As measured, GaN (P63mc, wurtzite, along c, 700 K) is found to have a linear thermal expansion coefficient of 4 10⁻⁶/K.
As measured, Be (along c, 500 K) is found to have a linear thermal expansion coefficient of 13 10⁻⁶/K.
Si (cubic, 298 K) was studied experimentally, and its linear thermal expansion coefficient equals 2.6 10⁻⁶/K.
As measured, SiO2 (quartz, mean coefficient, along c) is found to have a linear thermal expansion coefficient of 9 10⁻⁶/K.
As measured, Pu (β, 400 K) is found to have a linear thermal expansion coefficient of 36 10⁻⁶/K.
KAlSi3O8 (orthoclase, tensor component alpha33, Cartesian axes, b unique, along x3, 298 K) was studied experimentally, and its linear thermal expansion coefficient equals -1.5 10⁻⁶/K.
As measured, Al2O3 (ceramic, 99.9% alumina, transparent grade, 298 to 1073 K) is found to have a linear thermal expansion coefficient of 7.8 10⁻⁶/K.
As measured, Si3N4 (polymorph unclear, along c) is found to have a linear thermal expansion coefficient of 3.4 10⁻⁶/K.
As measured, ZnTe (300 K) is found to have a linear thermal expansion coefficient of 8.2 10⁻⁶/K.
As measured, Al2O3 (sapphire) is found to have a linear thermal expansion coefficient of 5.5 10⁻⁶/K.
Y2W3O12 (orthorhombic, along c, 473 to 1073 K) was studied experimentally, and its linear thermal expansion coefficient equals -6.7 10⁻⁶/K.
As measured, ZrW2O8 (P213, before ammoniation) is found to have a linear thermal expansion coefficient of -7.8 10⁻⁶/K.